{"formula": "Sn", "source": "experimental", "heat capacity [J/(mol K)]": 27}
{"formula": "Y3Al5O12 (garnet, 298 K)", "source": "experimental", "heat capacity [J/(mol K)]": 348}
{"formula": "Fe7S8 (mean over 0-100 C, 273 to 373 K)", "source": "experimental", "heat capacity [J/(mol K)]": 411}
{"formula": "MnCO3 (R-3c, rhodochrosite, 300 K)", "source": "experimental", "heat capacity [J/(mol K)]": 81}
{"formula": "SiC (ceramic, hot-pressed, SiC > 99%)", "source": "experimental", "heat capacity [J/(mol K)]": 32}
{"formula": "Ir (293 K)", "source": "experimental", "heat capacity [J/(mol K)]": 25}
{"formula": "Ti (commercial purity, 323 K)", "source": "experimental", "heat capacity [J/(mol K)]": 25}
{"formula": "Pb2Sb2O7 (298.15 K)", "source": "experimental", "heat capacity [J/(mol K)]": 215}
{"formula": "Te (hexagonal, 298 K)", "source": "experimental", "heat capacity [J/(mol K)]": 26}
{"formula": "CuGaS2 (tetragonal)", "source": "experimental", "heat capacity [J/(mol K)]": 89}
{"formula": "Al2SiO4F2 (topaz)", "source": "experimental", "heat capacity [J/(mol K)]": 160}
{"formula": "Sr (Fm-3m, fcc)", "source": "experimental", "heat capacity [J/(mol K)]": 26}